Experiments find that Fe0.10Co0.10Ni0.80 (Fm-3m, fcc, K1; alloy percentages not stated as at.% or wt.%, 473 K) has a magnetic anisotropy constant of -0.0002 MJ/m³.
Experiment gives Fe0.7Co0.3 (K1; composition in %, 293 K) a magnetic anisotropy constant of 0.0102 MJ/m³.
Experiment gives Ni0.20Fe2.80O4 (90 K) a magnetic anisotropy constant of 0.0123 MJ/m³.
Experiment gives Co (total uniaxial anisotropy energy) a magnetic anisotropy constant of 0.85 MJ/m³.
Experiment gives Fe0.513Co0.487 (K1, 298 K) a magnetic anisotropy constant of -0.007 MJ/m³.
Experiments find that Ni49.2Mn29.6Ga21.2 (5M martensite, uniaxial Ku) has a magnetic anisotropy constant of 0.122 MJ/m³.
Experiment gives Cu2MnAl (bcc, 300 K) a magnetic anisotropy constant of -0.00047 MJ/m³.
Experiments find that Y3Fe5O12 (Ia-3d, garnet) has a magnetic anisotropy constant of -0.00034 MJ/m³.
Experiments find that Fe (77 K) has a magnetic anisotropy constant of 0.0531 MJ/m³.
Experiments find that Co0.8Fe2.2O4 (298 K) has a magnetic anisotropy constant of 0.34 MJ/m³.
Experiments find that Co (hexagonal, uniaxial constant Ku, 298 K) has a magnetic anisotropy constant of 0.41 MJ/m³.
Experiment gives Mg0.25Fe2.75O4 (88 K) a magnetic anisotropy constant of 0.0014 MJ/m³.
Experiment gives FePt (P4/mmm, L1_0, uniaxial, approximate, upper value for chemically ordered alloy, 300 K) a magnetic anisotropy constant of 7 MJ/m³.
Experiment gives Co0.100Ni0.900 (K1; composition converted from mass %, 293 K) a magnetic anisotropy constant of 0.0016 MJ/m³.
Experiment gives Co (hexagonal, K1' of sin^2 theta term, uniaxial, 298 K) a magnetic anisotropy constant of 0.41 MJ/m³.
Experiment gives Ga0.442Fe2.535O4 (K1, 290 K) a magnetic anisotropy constant of -0.00809 MJ/m³.
Experiment gives FeNi (P4/mmm, film, L1_0, uniaxial Ku, partially ordered, on Au-Cu-Ni buffer layer) a magnetic anisotropy constant of 0.7 MJ/m³.
Experiments find that Sm3Fe5O12 (80 K) has a magnetic anisotropy constant of -0.12 MJ/m³.
Experiment gives CoFe2O4 (K1, extrapolated to infinite field, 298 K) a magnetic anisotropy constant of 0.29 MJ/m³.
Experiment gives CoFe2O4 (Fd-3m, spinel, 300 K) a magnetic anisotropy constant of 0.29 MJ/m³.
Experiment gives Co (hexagonal, K1, 298 K) a magnetic anisotropy constant of 0.412 MJ/m³.
Experiment gives Y3Fe5O12 (Ia-3d, garnet, K1, 77 K) a magnetic anisotropy constant of -0.0022 MJ/m³.
Experiments find that Mg0.50Fe2.50O4 (88 K) has a magnetic anisotropy constant of -0.006 MJ/m³.
Experiments find that Zn0.61Fe2.39O4 (spinel, 293 K) has a magnetic anisotropy constant of -0.0007 MJ/m³.
Experiments find that Ni (K1, cubic, 298 K) has a magnetic anisotropy constant of -0.005 MJ/m³.
Experiments find that Ga0.442Fe2.535O4 (K1, 200 K) has a magnetic anisotropy constant of -0.01218 MJ/m³.
Experiment gives Co0.765Cr0.235 (film, perpendicular uniaxial constant, demagnetisation excluded) a magnetic anisotropy constant of 0.0974 MJ/m³.
Experiments find that Fe3O4 (K1, 293 K) has a magnetic anisotropy constant of -0.011 MJ/m³.
Experiments find that Li0.5Fe2.5O4 (spinel, K1, 293 K) has a magnetic anisotropy constant of -0.0085 MJ/m³.
Experiment gives Y3Co11B4 (K1, extrapolated to 0 K, 0 K) a magnetic anisotropy constant of 1.6 MJ/m³.
Experiments find that Co3Pt (hcp, uniaxial Ku, rounded to one digit) has a magnetic anisotropy constant of 2 MJ/m³.
Experiment gives CoFe2O4 (spinel, 4.2 K) a magnetic anisotropy constant of 1 MJ/m³.